{"formula": "Sb (R-3m, A7, in the basal plane, 293 to 373 K)", "source": "lab-measured", "linear thermal expansion coefficient [10⁻⁶/K]": 8}
{"formula": "Na6Si8O19 (amorphous)", "source": "lab-measured", "linear thermal expansion coefficient [10⁻⁶/K]": 14}
{"formula": "SiO2 (tridymite, below the low-high transformations, 273 to 393 K)", "source": "lab-measured", "linear thermal expansion coefficient [10⁻⁶/K]": 13}
{"formula": "Gd2Fe14B (P42/mnm, above Curie temperature (paramagnetic), along c)", "source": "lab-measured", "linear thermal expansion coefficient [10⁻⁶/K]": 12}